composition & method & static permittivity \\
\hline
Ti0.925Zr0.075O2 (P42/mnm, ceramic, rutile, microwave frequency, 89% dense) & experiment & 103 \\
Sr0.5Ba0.5Nb2O6 (real part, pyroelectric detector material) & experiment & 400 \\